Measured properties

## RbCl0.5Br0.5 (Fm-3m, NaCl structure)
Experimental results
static permittivity: 5.18

## Ba3MgTa2O9 (ceramic, 2:1 ordered perovskite, microwave frequency (GHz))
Experimental results
static permittivity: 24

## Pb0.7Ca0.3TiO3 (film, epitaxial, sputtered, on Pt on MgO, along [001])
Experimental results
static permittivity: 290

## SbI3 (R-3, at 375 MHz)
Experimental results
static permittivity: 9.1

## ZrO2 (P42/nmc, film, tetragonal, at 1 MHz, 11 nm ALD film from cyclopentadienyl precursor, extracted from multilayer stack capacitance with assumed interlayer permittivity)
Experimental results
static permittivity: 19

## Li2SO4(H2O) (component eps33, 298 K)
Experimental results
static permittivity: 6.5

## AgBr
Experimental results
static permittivity: 12.4

## Ba3MgTa2O9 (ceramic, at 10.5 GHz, 1 mol% Mn sintering aid, approximate)
Experimental results
static permittivity: 25

## Hg0.8Cd0.2Te (77 K)
Experimental results
static permittivity: 17

## Ba8Nb4Ti3O24 (ceramic, at 5.5 GHz)
Experimental results
static permittivity: 48

## SiO2 (oxide layer in MOS capacitor)
Experimental results
static permittivity: 3.9

## Ta2O5 (film, reactively sputtered)
Experimental results
static permittivity: 20

## KNbO3 (eps22, clamped, along b)
Experimental results
static permittivity: 780

## Ba(Tb0.5Nb0.5)O3 (complex perovskite, at microwave frequency)
Experimental results
static permittivity: 39

## RbCl0.6Br0.4 (298 K)
Experimental results
static permittivity: 5.17

## BaTiO3 (ceramic, 298 K)
Experimental results
static permittivity: 1700

## CaMg(CO3)2 (dolomite, radio frequencies, natural mineral, along c)
Experimental results
static permittivity: 6.11

## Y2O3 (gate dielectric)
Experimental results
static permittivity: 15

## Bi0.928Sb0.072 (lattice part at 70 GHz, free-carrier contribution subtracted)
Experimental results
static permittivity: 360

## CdSnP2 (I-42d, chalcopyrite, unpolarized, 300 K)
Experimental results
static permittivity: 11.8

## BaTiO3 (ceramic, poled, along poling axis, constant stress (free))
Experimental results
static permittivity: 1700

## Zr0.034Hf0.966TiO4 (ceramic, at 9.9 GHz)
Experimental results
static permittivity: 34.1

## ZnO (hexagonal, along c)
Experimental results
static permittivity: 11

## PbMg0.2333Nb0.4667Ti0.3O3 (commercial PMN-30PT, SICCAS, [001]-oriented, along [001])
Experimental results
static permittivity: 6000